Values from experiment

According to lab measurements, CdTe (film, nominal value) has a refractive index of 2.69.
In the laboratory, CaAl2Si4O12(H2O)6 (at 589 nm, chabazite, natural, pseudo-rhombohedral, greatest principal value) shows a refractive index of 1.4858.
In the laboratory, Al2O3 (at 589 nm, corundum, in the basal plane) shows a refractive index of 1.77.
In the laboratory, BaF2 (film, at 8000 nm) shows a refractive index of 1.4.
In the laboratory, YF3 (film, at 550 nm) shows a refractive index of 1.5.
In the laboratory, (NH4)2SO4 (Pnma, at 671 nm, mascagnite, Li line, middle principal value) shows a refractive index of 1.5199.
In the laboratory, NaFePO4 (Pnma, at 589 nm, marićite, least principal value) shows a refractive index of 1.676.
According to lab measurements, Al2O3 (at 435.8 nm, ruby, Cr-doped (ruby), in the basal plane, 295 K) has a refractive index of 1.7812.
In the laboratory, NH4Cl (at 431 nm, solid) shows a refractive index of 1.6613.
In the laboratory, Al3(PO4)2(OH)3(H2O)5 (at 589 nm, wavellite, single listed value) shows a refractive index of 1.54.
According to lab measurements, CuCl (at 600 nm, 298 K) has a refractive index of 2.
In the laboratory, Cr2O3 (film, at 700 nm, e-beam evaporated) shows a refractive index of 2.242.
According to lab measurements, Al6Si2O13 (mullite, average index) has a refractive index of 1.65.
In the laboratory, CH (amorphous, film, diamondlike carbon, a-C:H, H/C 1.0, single ion beam CH4) shows a refractive index of 2.
According to lab measurements, Si (at 10000 nm, 299 K) has a refractive index of 3.4215.
According to lab measurements, NaAlSi3O8 (P-1, at 589 nm, albite, middle principal value) has a refractive index of 1.529.
In the laboratory, InAs (at 10600 nm) shows a refractive index of 3.49.
In the laboratory, CsH2AsO4 (at 633 nm, along c) shows a refractive index of 1.55.
In the laboratory, Al2SiO5 (at 589 nm, kyanite, greatest principal value) shows a refractive index of 1.732.
According to lab measurements, (NH4)3RhCl6(H2O) (at 589 nm, middle principal value) has a refractive index of 1.75.
According to lab measurements, Te (at 633 nm, along c) has a refractive index of 6.35.
According to lab measurements, Gd3Ga5O12 (at 589 nm, garnet) has a refractive index of 1.975.
In the laboratory, CaCuAlSi2O6(OH)3 (at 589 nm, papagoite, least principal value) shows a refractive index of 1.607.
According to lab measurements, MnSO4(H2O)5 (P-1, at 589 nm, greatest principal value) has a refractive index of 1.514.
In the laboratory, ZrSiO4 (zircon, red light, in the basal plane) shows a refractive index of 1.92.
According to lab measurements, Li2SO4 (at 589 nm, only one index listed) has a refractive index of 1.465.
According to lab measurements, Na12Mg7(SO4)13(H2O)15 (at 589 nm, loweite, along c) has a refractive index of 1.471.
In the laboratory, NaF (at 1480 nm) shows a refractive index of 1.319.
In the laboratory, InP (approximate, for 1300-1600 nm) shows a refractive index of 3.2.
In the laboratory, Ge (Fd-3m, at 413.3 nm, diamond) shows a refractive index of 4.082.
According to lab measurements, PbWO4 (at 425 nm, at emission peak, 425/420 nm) has a refractive index of 2.2.
In the laboratory, Re (at 561 nm, bulk) shows a refractive index of 3.46.